Experimental results

Al2O3 (sapphire, 973 K) | experimental | thermal conductivity 8.4 W/(m K)
K (bcc, 298 K) | experimental | thermal conductivity 100 W/(m K)
Pb (film, plating) | experimental | thermal conductivity 35 W/(m K)
V (1773 K) | experimental | thermal conductivity 46 W/(m K)